NaBaPO4 (P-3m1, glaserite type, twelve-coordinate Ba site, for Ba-O) by measurement -> bond length 2.788 Å
H2O (ice VIII, average hydrogen-bond length, for O-O, 110 K) by measurement -> bond length 2.95 Å
K3B3O6 (to outer (unshared) oxygen atoms of B3O6 ring, for B-O) by measurement -> bond length 1.33 Å
PbAgSbS3 (freieslebenite, shortest bond, for Sb-S) by measurement -> bond length 2.46 Å
ZnTe (F-43m, sphalerite, for Zn-Te) by measurement -> bond length 2.62 Å
Cr2F5 (Cr(II) site, shortest pair, for Cr-F) by measurement -> bond length 1.955 Å
Pb (fcc, for Pb-Pb, 293 K) by measurement -> bond length 3.499 Å
SrCu1.75P2 (I4/mmm, ThCr2Si2 type, for Sr-P) by measurement -> bond length 3.16 Å
FeNb3S6 (P6322, ordered 2s-NbS2 type, for Fe-S) by measurement -> bond length 2.44 Å
DyFe2Si2 (I4/mmm, ThCr2Si2 type, for Fe-Si) by measurement -> bond length 2.289 Å
SbPO4 (P21/m, shortest of the Sb-O bonds, for Sb-O) by measurement -> bond length 1.983 Å
SiO2 (amorphous, film, thermal, pyrolytic and steam-grown oxides alike, for Si-O) by measurement -> bond length 1.6 Å
KNCS (for N-C) by measurement -> bond length 1.15 Å
OsF5 (mean of the 4 short bonds in MF6 octahedra, for Os-F) by measurement -> bond length 1.84 Å
U3Si (I4/mcm, tetragonal, U(1) site, for U-Si) by measurement -> bond length 3.02 Å
DyPdSb (F-43m, MgAgAs type, for Pd-Sb) by measurement -> bond length 2.829 Å
SiO2 (C2/c, coesite, Si2 site, mean over SiO4 tetrahedron, for Si-O) by measurement -> bond length 1.614 Å
Na0.6VSe2 (for V-Se) by measurement -> bond length 2.52 Å
ZrN (Fm-3m, NaCl type, for Zr-N) by measurement -> bond length 2.31 Å
Ni(OH)2 (for Ni-O) by measurement -> bond length 2.06 Å
CuAu (tetragonal, ordered, for Cu-Cu) by measurement -> bond length 2.81 Å
Cs2LuNb6Cl17O (mean, apical (outer) Cl ligand, for Nb-Cl) by measurement -> bond length 2.693 Å
KFe3AlSi3O10(OH)2 (annite, mean of six, M1 site, for Fe-O) by measurement -> bond length 2.121 Å
MgF2 (rutile type, the four equal bonds of the octahedron, for Mg-F) by measurement -> bond length 1.994 Å
Fe2Si2O6 (Pbca, orthoferrosilite, mean of 6, M1 site, for Fe-O) by measurement -> bond length 2.135 Å
Ba (Im-3m, bcc, for Ba-Ba, 300 K) by measurement -> bond length 4.34 Å
KNaPt(CN)4(H2O)3 (C2-N2, within cyanide, for C-N) by measurement -> bond length 1.12 Å
Lu (P63/mmc, hcp, for Lu-Lu) by measurement -> bond length 3.44 Å
Li6BeF4ZrF8 (average Zr-F, eight-coordinate Zr, for Zr-F) by measurement -> bond length 2.1 Å
Cu2Ca2Si3O10(H2O)2 (kinnoite, Cu(2) site, mean of four short bonds, for Cu-O) by measurement -> bond length 1.965 Å
Rb2Cu(SO4)2(H2O)6 (Tutton salt, Cu-O(9), shortest bond, for Cu-O, 77 K) by measurement -> bond length 1.978 Å
Zn (for Zn-Zn) by measurement -> bond length 2.65 Å